## SrAl3(PO4)2(OH)5(H2O) (goyazite, natural mineral with minor Ba)
Measured results
unit cell: a = 6.97 Å, c = 16.51 Å

## Yb2Ni15B9 (298 K)
Measured results
unit cell: a = 15.848 Å

## EuCrO3 (orthorhombic)
Measured results
unit cell: b = 5.515 Å

## PtSn (hP4)
Measured results
unit cell: a = 4.11 Å